Eg(RuSbTe) = 0.5 eV. How wide is the band gap in Hg3Te2I2? It's 1.93 eV.